Experiment gives Co (at 650 nm) an extinction coefficient of 4.4.